Reported measurements

In the laboratory, Zr0.92Dy0.08O1.96 (polycrystal, tetragonal, arc-melted, 50 g load, nominal composition) shows a Vickers hardness of 1800 kgf/mm². In the laboratory, Mo0.928Re0.072 (polycrystal, recrystallized 1 h at 1570 K, sheet) shows a Vickers hardness of 185 kgf/mm². In the laboratory, Al2O3 (ceramic) shows a Vickers hardness of 1700 kgf/mm². According to lab measurements, CuAl has a Vickers hardness of 628 kgf/mm². According to lab measurements, Fe3C (cementite, approximate value) has a Vickers hardness of 860 kgf/mm². According to lab measurements, Pd (99.9% purity, 523 K) has a Vickers hardness of 47 kgf/mm². According to lab measurements, CuFeS2 (chalcopyrite) has a Vickers hardness of 194 kgf/mm². In the laboratory, Mo3Si (cubic, HV 0.1) shows a Vickers hardness of 1310 kgf/mm². According to lab measurements, Er has a Vickers hardness of 42 kgf/mm². In the laboratory, Fe0.933Ni0.067 (kamacite, approximate, unshocked meteoritic metal, 7.0 wt% Ni, 100 g load) shows a Vickers hardness of 155 kgf/mm². In the laboratory, Nb (commercial purity, approximate) shows a Vickers hardness of 84 kgf/mm². According to lab measurements, Os (polycrystal, arc-melted) has a Vickers hardness of 400 kgf/mm². In the laboratory, Rh (film, surface coating) shows a Vickers hardness of 800 kgf/mm². According to lab measurements, NbC (HV 0.05 microhardness) has a Vickers hardness of 2000 kgf/mm². According to lab measurements, Cu2O (cuprite, natural mineral, mean) has a Vickers hardness of 199 kgf/mm². In the laboratory, Ag (soft state, 99.95% purity) shows a Vickers hardness of 30 kgf/mm².